## SrLaGa3O7 (at 633 nm, melilite, Pr-doped)
Lab-measured results
refractive index: 1.82

## Hg2Cl2 (at 535 nm, calomel, along c)
Lab-measured results
refractive index: 2.7129

## Co(ClO4)2 (at 589 nm)
Lab-measured results
refractive index: 1.5

## ZnSO4(H2O)7 (at 486 nm, middle principal value)
Lab-measured results
refractive index: 1.486

## Ca2B6O11(H2O)5 (at 656 nm, colemanite, greatest principal value)
Lab-measured results
refractive index: 1.611

## Fe3O4 (at 589 nm, magnetite)
Lab-measured results
refractive index: 2.43

## NaAlSiO4 (P63, at 589 nm, nepheline, along c)
Lab-measured results
refractive index: 1.539

## Ba2Ce(CO3)3F (at 589 nm, zhonghuacerite, along c)
Lab-measured results
refractive index: 1.565

## KH2PO4 (at 213.856 nm, relative to air, along c, 298 K)
Lab-measured results
refractive index: 1.5461

## BaTiO3 (at 633 nm, tetragonal perovskite, along c)
Lab-measured results
refractive index: 2.33

## CaAl4O7 (at 589 nm, α, monoclinic, greatest principal value)
Lab-measured results
refractive index: 1.651

## HIO3 (at 350 nm, α, least principal value, 293 K)
Lab-measured results
refractive index: 1.9612

## BeO (P63mc, at 589 nm, bromellite, greatest principal value)
Lab-measured results
refractive index: 1.735

## K2CuCl4(H2O)2 (at 486 nm, along c)
Lab-measured results
refractive index: 1.6287

## Zn4Si2O7(OH)2(H2O) (at 589 nm, hemimorphite, yellow light, least principal value)
Lab-measured results
refractive index: 1.615

## Pt(NH3)4Cl4 (greatest principal value)
Lab-measured results
refractive index: 1.996